By experiment, one obtains for Al an elastic constant C11 of 107.3 GPa.